Experimental results

## PrP (Fm-3m, rock-salt)
Measured results
unit cell: a = 5.86 Å

## CaTiO3 (perovskite, cubic or pseudocubic perovskite cell)
Measured results
unit cell: a = 3.84 Å

## Cu2ZnGeS4 (tetragonal)
Measured results
unit cell: c = 10.492 Å

## WGe2 (I4/mmm, β, C11b MoSi2-type, high-pressure synthesised phase)
Measured results
unit cell: a = 3.32 Å, c = 8.192 Å

## Bi2O3 (Fm-3m, δ)
Measured results
unit cell: a = 5.65 Å

## AuCa3 (Fe3C type)
Measured results
unit cell: a = 7.795 Å, b = 10 Å, c = 6.78 Å

## La2Se3O9 (powder)
Measured results
unit cell: a = 14.47 Å, b = 6.98 Å, c = 8.21 Å

## Na13Ca2Ce(Si4O12)(PO4)4 (phosinaite-(Ce))
Measured results
unit cell: a = 12.297 Å, b = 14.66 Å, c = 7.245 Å

## CO2 (cP12)
Measured results
unit cell: a = 5.57 Å

## Na6Be2O5 (tetragonal)
Measured results
unit cell: a = 5.67 Å, c = 10.21 Å

## FeAl (cubic, cP2)
Measured results
unit cell: a = 2.895 Å

## CdS
Measured results
unit cell: a = 5.83 Å

## Fe3O4 (cubic)
Measured results
unit cell: a = 8.39 Å

## KBr (fcc, extrapolated from room temperature to static limit, zero-point motion removed, 0 K)
Measured results
unit cell: a = 6.53 Å

## NdRhPb (P-62m, powder, ZrNiAl type)
Measured results
unit cell: a = 7.706 Å, c = 3.951 Å

## FeS (P63/mmc, NiAs type)
Measured results
unit cell: a = 3.45 Å, c = 5.89 Å

## MgSiO3 (bridgmanite)
Measured results
unit cell: a = 4.778 Å, b = 4.931 Å, c = 6.899 Å

## RbTiOPO4 (orthorhombic)
Measured results
unit cell: a = 12.96 Å, b = 10.56 Å

## SiO2 (β-quartz, high-temperature phase, stable above 573 C)
Measured results
unit cell: a = 5.01 Å, c = 5.47 Å

## TiSi2 (TiSi2 type)
Measured results
unit cell: a = 8.279 Å, b = 4.819 Å, c = 8.568 Å

## NaLiV2O6 (diopside type)
Measured results
unit cell: a = 10.187 Å, b = 9.074 Å, c = 5.84 Å

## Ni2PSn (T5, Ni2PSn type)
Measured results
unit cell: c = 5.094 Å

## NdWO4OH
Measured results
unit cell: a = 5.38 Å, b = 12.77 Å, c = 6.97 Å

## Ca0.07Ho1.86O2.86 (B-type rare-earth oxide)
Measured results
unit cell: a = 13.901 Å, b = 3.502 Å, c = 8.606 Å